[experimental] SrO (anion Frenkel defects assumed in interpretation, for O): Frenkel pair formation energy = 3 eV
[experimental] Al (neutron irradiated, for Al): Frenkel pair formation energy = 4.3 eV
[experimental] AgI (P63mc, β): Frenkel pair formation energy = 0.7 eV
[experimental] BaF2 (anion Frenkel, for F): Frenkel pair formation energy = 1.8 eV